Measured properties

| formula | density [g/cm³], experimental |
|---|---|
| K2Fe(SO4)2(H2O)6 | 2.17 |
| WCl4 | 4.6 |